Measured properties

Measurements on Ti2AlC (211 MAX phase, along c) yield a linear thermal expansion coefficient of 10 10⁻⁶/K. By experiment, one obtains for ZnO (P63mc, wurtzite, along c, 300 K) a linear thermal expansion coefficient of 3.02 10⁻⁶/K. Measurements on AgCl (284.7 K) yield a linear thermal expansion coefficient of 29.5 10⁻⁶/K. By experiment, one obtains for Pb (273 to 373 K) a linear thermal expansion coefficient of 29.2 10⁻⁶/K.